Experimental results

compound	heat of fusion (experimental) [kJ/mol]
H2O (ice I)	6.018
Cu (fcc)	13.01
HgCl2	17.36
SiCl4	7.72
MoF6	4.4
CO (solid)	0.83
HgCl2	17.57
Cd	6.07